Values from experiment

compound, source, Curie temperature [°C]
"MnP (approximate, from permeability drop)", lab-measured, 18
"Co (Fm-3m, fcc, by extrapolation)", lab-measured, 1121
"Fe3Ge (P63/mmc, powder, DO19 (Ni3Sn type))", lab-measured, 348
"Ni (fcc, approximate)", lab-measured, 360
Fe0.942Si0.058 (cube-textured sheet), lab-measured, 738
Li0.5Fe1.5GaO4 (quenched from 900 °C), lab-measured, 285
Ni50.4Mn27.9Ga21.7, lab-measured, 103
MnBi (high-temperature phase), lab-measured, 190
Mn0.48Zn0.48Fe2.08O4.08, lab-measured, 86.7
Cu2MnAl (Heusler alloy), lab-measured, 330
"MgFe2O4 (Fd-3m, spinel)", lab-measured, 440
"Sr0.65Ca0.35Fe12O19 (ceramic, magnetoplumbite)", lab-measured, 464
"Mn0.40Cu0.10Al0.50 (Pm-3m, kappa phase (CsCl type))", lab-measured, 126
"Fe (α, approximate, α-Fe phase in melt-spun Nd-Fe-B ribbon)", lab-measured, 770
Cr5Te7 (monoclinic distorted NiAs type), lab-measured, 40
"Fe2.27Ti0.58Al0.07Mg0.06Mn0.02O4 (titanomagnetite, synthetic equivalent of mean ocean-floor tholeiite titanomagnetite composition)", lab-measured, 125
Fe (commercially pure iron), lab-measured, 775
Ni (fcc), lab-measured, 360
FeNiCrO4 (inverse spinel), lab-measured, 325
Ni0.776Fe0.224, lab-measured, 600
Y3Fe5O12 (garnet), lab-measured, 289
"Fe2O3 (γ, inverse spinel)", lab-measured, 575
"Fe62Co19Ga19 (film, on Si(100))", lab-measured, 600
Fe0.980Si0.020, lab-measured, 740
BaZnFe17O27 (W-type hexaferrite), lab-measured, 430
Co4Zn, lab-measured, 490
"Fe7S8 (pyrrhotite, rhombohedral)", lab-measured, 325
Fe81.6Ga18.4 (polycrystal), lab-measured, 670
"Sm0.4Zr0.6Fe10Si2 (I4/mmm, ThMn12 type, nominal composition)", lab-measured, 295
"MnAl (τ, ordered face-centred tetragonal, near-stoichiometric composition, metastable, face-centred cell)", lab-measured, 380
"BaFe11.6Co0.2Zr0.2O19 (powder, M-type hexaferrite, treated at 1070 C)", lab-measured, 403
"Fe0.792Ni0.015S (pyrrhotite, natural, shocked, vacancy-disordered)", lab-measured, 349